Laboratory data

## Ti (Im-3m, polycrystal, β, lower-energy term of two listed, for Nb, 1273 to 1873 K)
Experimental results
activation energy of diffusion: 39.3 kcal/mol

## KAl3Si3O10(OH)2 (muscovite, cylindrical diffusion geometry, for Ar)
Experimental results
activation energy of diffusion: 43 kcal/mol

## SnZn2O4 (spinel, for Zn)
Experimental results
activation energy of diffusion: 76 kcal/mol

## LaH2 (approximate value, for H)
Experimental results
activation energy of diffusion: 23 kcal/mol